BN (hexagonal, pyrolytic, at 4 to 4.8 GHz, in the basal plane, 298 K) by measurement -> static permittivity 5.1
Sr2GdSbO6 (tetragonal, at 1 MHz) by measurement -> static permittivity 11
Ba3Zn0.1Co0.9NbTaO9 (ceramic, perovskite, microwave frequency, over 95.5% dense) by measurement -> static permittivity 33
GaAs (F-43m, zincblende, 300 K) by measurement -> static permittivity 13
SrTiO3 (Fe and V co-doped, about 0.01 wt%, 300 K) by measurement -> static permittivity 220
ZnS (cubic) by measurement -> static permittivity 8.4
PbNb2O6 (constant stress, along poling, along c) by measurement -> static permittivity 225
BaTiO3 (100 Hz to 100 MHz, 298 K) by measurement -> static permittivity 1200
NH4H2AsO4 (KH2PO4 type, unclamped (constant stress), along a) by measurement -> static permittivity 75
LiBr by measurement -> static permittivity 13
SrSe by measurement -> static permittivity 8.5
P (white (α-P4), 293 K) by measurement -> static permittivity 4.1
TmFeO3 (orthoferrite, at 402 GHz, along c, 300 K) by measurement -> static permittivity 28
MoO3 (at 1 kHz) by measurement -> static permittivity 17
BaTiO3 (unclamped, low frequency, along c) by measurement -> static permittivity 135
La0.1Li0.1NaBa1.8Nb5O15 (orthorhombic tungsten bronze, at 10 kHz, along a, 298 K) by measurement -> static permittivity 350